Gap
- Li₂BaGeS₄: 3.66 eV
- BaCuSF: 3.2 eV